Table 9. Band gap of some solids
Material	E_g (eV)
LaRu4Sb12	0
RuTe2	0.25
RuP4	0.38
RuBe2	0
Ru2Zr	0
La3Ru8B6	0